Band gap
- CdDy2S4: 2.5 eV
- dysprosium oxide (Dy2O3): 5.0 eV